- GaAs (at 220 GHz): static permittivity (experimental) 12.4
- La2O3 (approximate): static permittivity (experimental) 27
- BaTiO3 (ceramic, at 1 kHz, grain size 53 um, read from graph, 298 K): static permittivity (experimental) 1500
- MnO (at 100 Hz to 10 kHz, 303 K): static permittivity (experimental) 18.1
- HfO2 (film, monoclinic, approximate): static permittivity (experimental) 20
- BaTiO3 (bulk value at 1 kHz, 298 K): static permittivity (experimental) 1000
- SrCl2 (Fm-3m, fluorite, 298 K): static permittivity (experimental) 9.2
- NdTiTaO6 (ceramic, at microwave frequency): static permittivity (experimental) 43.1